Experiment gives Ce0.6Nd0.4Al2 (in 19 kOe field) a Curie temperature of 27 K.
Experiment gives Er (approximate) a Curie temperature of 20 K.
Experiments find that EuB6 (approximate) has a Curie temperature of 12 K.
Experiment gives CrTe2 (P-3m1, 1T) a Curie temperature of 310 K.
Experiments find that Au4Mn0.4Cr0.6 has a Curie temperature of 225 K.
Experiment gives UGa2 (P6/mmm, AlB2 type) a Curie temperature of 126 K.
Experiments find that Fe23B6 (Fm-3m, Cr23C6 type) has a Curie temperature of 698 K.
Experiments find that Pr0.7Ca0.3MnO3 (Pnma, orthorhombic perovskite) has a Curie temperature of 115 K.
Experiments find that Lu2Fe17 (ferromagnetic below, antiferromagnetic above up to 270 K) has a Curie temperature of 100 K.
Experiments find that TmAl2 (polycrystal, zero field, onset of collinear ferromagnetism) has a Curie temperature of 3.87 K.
Experiment gives BaFeO3 (hexagonal, becomes antiferromagnetic below 160 K) a Curie temperature of 250 K.
Experiments find that Dy (ferromagnetic to helimagnetic) has a Curie temperature of 85 K.
Experiments find that Gd3Fe5O12 (garnet, ferrimagnetic Néel temperature) has a Curie temperature of 564 K.
Experiments find that ErCo1.5Al0.5 (Fd-3m, C15) has a Curie temperature of 30 K.
Experiment gives LuFe2O4 (film, ferrimagnetic transition) a Curie temperature of 240 K.
Experiment gives CuCr2Se4 (Fd-3m, spinel) a Curie temperature of 460 K.
Experiment gives Co64V15Si5Al16 (Fm-3m, L2_1 parent phase) a Curie temperature of 202 K.
Experiments find that Ni59.0Mn23.5In17.5 has a Curie temperature of 246 K.
Experiment gives Al0.30Fe1.70O3 (ε) a Curie temperature of 466 K.
Experiments find that NiMnSb (cubic) has a Curie temperature of 730 K.
Experiments find that Tm (onset of square-wave ferromagnetic phase from antiferromagnetic phase) has a Curie temperature of 32 K.
Experiment gives Gd0.17Cu0.83 (amorphous) a Curie temperature of 35 K.
Experiments find that Fe0.79Cr0.21 (solid solution) has a Curie temperature of 923 K.
Experiments find that Pd0.9949Co0.0051 has a Curie temperature of 16.2 K.
Experiment gives TbCo9Si2 a Curie temperature of 463 K.
Experiment gives MnFeP0.5As0.4Si0.1 (P-62m, polycrystal, Fe2P type, on cooling, 0.01 T, first-order transition) a Curie temperature of 292 K.
Experiments find that La0.65Pb0.35MnO3 has a Curie temperature of 330 K.
Experiment gives Ni41Co9Mn31.5Ga18.5 (martensite, Curie temperature of the martensite phase) a Curie temperature of 263 K.
Experiment gives NdOs4Sb12 a Curie temperature of 0.9 K.
Experiment gives Gd0.4Ho0.6Ni2 a Curie temperature of 42.5 K.
Experiment gives Ni3B7O13I (boracite, approximate) a Curie temperature of 60 K.
Experiments find that Ho0.1Tb0.9 (helix to planar ferromagnet) has a Curie temperature of 196 K.